Laboratory data

Gd0.5Er0.5Cr0.9Mn0.1O3 (ceramic, orthorhombic perovskite, 298 K) was studied experimentally, and its unit cell equals a = 5.53 Å, b = 7.55 Å, c = 5.27 Å.
K2AgBi(NO2)6 (cubic) was studied experimentally, and its unit cell equals a = 10.95 Å.
NbGa3 (I4/mmm, TiAl3 type) was studied experimentally, and its unit cell equals c = 8.74 Å.
As measured, Mn0.3Zn0.3Fe2.4O4 (film, spinel, 298 K) is found to have a unit cell of a = 8.45 Å.
As measured, Sr10(SiO4)(PO4)4(SO4)F2 (hexagonal) is found to have a unit cell of a = 9.74 Å, c = 7.3 Å.
InAsO4(H2O)2 (yanomamite, orthorhombic) was studied experimentally, and its unit cell equals a = 10.45 Å, b = 9.09 Å, c = 10.35 Å.
TiO (Fm-3m, rocksalt, averaged NaCl-type cell, disordered vacancies) was studied experimentally, and its unit cell equals a = 4.18 Å.
As measured, CaThF6 (LaF3 type) is found to have a unit cell of a = 6.99 Å, c = 7.17 Å.
As measured, KPdPO4 (cubic) is found to have a unit cell of a = 7 Å.
Na0.227K0.004Ca0.769Al1.769Si2.231O8 (powder, transitional anorthite, high (bytownite), natural, annealed at 1050 C) was studied experimentally, and its unit cell equals a = 8.17 Å, b = 12.87 Å, c = 14.19 Å.
As measured, Y2Fe17C2.2 (P63/mmc, Th2Ni17 type) is found to have a unit cell of a = 8.66 Å, c = 8.4 Å.
As measured, Ag2Se (high-naumannite, cubic, 443 K) is found to have a unit cell of a = 4.99 Å.
As measured, PrFeO3 (powder, orthorhombic perovskite, Pbnm setting) is found to have a unit cell of a = 5.48 Å, b = 5.57 Å, c = 7.78 Å.
Ca2UO5 was studied experimentally, and its unit cell equals a = 7.91 Å, b = 5.44 Å, c = 11.45 Å.
Fe2CuO4 (Fd-3m, cubic spinel, quenched from 1000 °C) was studied experimentally, and its unit cell equals a = 8.39 Å.
Na(BH4)0.08Cl0.92 (Fm-3m, powder, NaCl-type) was studied experimentally, and its unit cell equals a = 5.66 Å.